For CaSi₂, the band gap is zero. CaS's band gap is about 4.4 eV.